Task: give the experimental result for NbN (Fm-3m, B1, NaCl type).
Answer: superconducting temperature 17.3 K

Q: What superconducting temperature has been measured for Al (polycrystal, 5 um diameter wire)?
A: 1.14 K.